Experiments find that NiAs2 (Pbca, pararammelsbergite, 298 K) has a density of 7.244 g/cm³.

Experiments find that Mn3B4 (orthorhombic) has a density of 6.12 g/cm³.